Laboratory data

## ZnV2O4 (Fd-3m, powder, spinel)
Measured results
unit cell: a = 8.409 Å